Reported measurements

Measurements on Rb2WO4 (C2/m, powder, for W-O) yield a bond length of 1.775 Å.

By experiment, one obtains for K2ScFSi4O10 (I4/m, narsarsukite type, for Sc-O) a bond length of 2.07 Å.

Measurements on LaOCl (P4/nmm, PbFCl type, for La-O) yield a bond length of 2.396 Å.

Measurements on V2O3 (R-3c, corundum, V pair across shared octahedral face, for V-V, along c, 298 K) yield a bond length of 2.7 Å.

Measurements on H2O (P63/mmc, ice I (hexagonal), for O-O, 98 K) yield a bond length of 2.74 Å.

By experiment, one obtains for SiO2 (amorphous, film, thermally grown, for Si-O) a bond length of 1.62 Å.

Measurements on SrBe3O4 (Sr-O(1) bond, for Sr-O) yield a bond length of 2.65 Å.

By experiment, one obtains for Er2Si2O7 (P21/c, type D, mean to terminal oxygens, for Si-O) a bond length of 1.62 Å.

Measurements on Ce2Ni7 (hP36, for Ce-Ce) yield a bond length of 3.23 Å.

By experiment, one obtains for KAl2(AlSi3)O10(OH)2 (P3112, muscovite-3T, mean over tetrahedral site T(2), about Si1.0, for Si-O) a bond length of 1.603 Å.

By experiment, one obtains for Xe (solid, for Xe-Xe, 4 K) a bond length of 4.34 Å.

Measurements on Cu(N3)2 (second azide ion, one bond, for N-N) yield a bond length of 1.213 Å.

By experiment, one obtains for SnMo6S8 (rhombohedral, intracluster d2, shorter Mo-Mo bond in Mo6 octahedron, for Mo-Mo) a bond length of 2.681 Å.

Measurements on YRu4B4 (I41/acd, LuRu4B4 type, for B-B) yield a bond length of 1.78 Å.

Measurements on H2O (ice III, average hydrogen-bond length, for O-O, 100 K) yield a bond length of 2.775 Å.

Measurements on In2CdS4 (spinel, for In-S) yield a bond length of 2.6 Å.

By experiment, one obtains for Mg2SiO4 (Pnma, olivine, mean over the tetrahedron, for Si-O) a bond length of 1.636 Å.

Measurements on Sr5Bi3 (P63/mcm, Mn5Si3 type, for Sr-Bi) yield a bond length of 3.33 Å.

Measurements on BaTiO3 (tetragonal, shorter Ba-OII distance, for Ba-O, 291 K) yield a bond length of 2.8 Å.

Measurements on Ca2P2O7 (P21/c, α, to bridging oxygen of diphosphate, for P-O, 298 K) yield a bond length of 1.62 Å.

By experiment, one obtains for Ti0.95Zr0.05O2 (P42/mnm, ceramic, rutile, average over the octahedron's bonds, for Ti-O) a bond length of 1.9664 Å.

Measurements on LaMnO3 (Pnma, orthorhombic perovskite, Mn-O(II), short bond of distorted octahedron, for Mn-O, 4.2 K) yield a bond length of 1.905 Å.

By experiment, one obtains for Fe2.72Si0.28O4 (Fd-3m, spinel, tetrahedral site, mixed Fe/Si average, for Fe-O) a bond length of 1.84 Å.

Measurements on WC (hexagonal, for W-C) yield a bond length of 2.18 Å.